Reported measurements

When ErGa (congruent) is measured, the melting point is 1340 °C.
When KCdBr3 is measured, the melting point is 346 °C.
Researchers measured Ga4Sb2Te3S4 (incongruent) and found that its melting point is 577 °C.
Researchers measured B6H12 and found that its melting point is -82.3 °C.
When SnCl4(NOCl)2 is measured, the melting point is 180 °C.
When CaAl4 (incongruent) is measured, the melting point is 700 °C.
When La3Ga5.5Ta0.5O14 (langasite type) is measured, the melting point is 1450 °C.
When K3MoCl6 (β, congruent) is measured, the melting point is 865 °C.
Researchers measured Ga (Cmce, orthorhombic) and found that its melting point is 29.78 °C.
When CaB6 (Pm-3m, CaB6 type) is measured, the melting point is 2235 °C.
When In2O3 is measured, the melting point is 1913 °C.
When Ce2C3 (cubic) is measured, the melting point is 1505 °C.
Researchers measured LaF3 and found that its melting point is 1491 °C.
Researchers measured Se (gray) and found that its melting point is 217.4 °C.
Researchers measured LiH and found that its melting point is 690 °C.
Researchers measured Rh3In5As2 (cubic, incongruent, peritectic) and found that its melting point is 829 °C.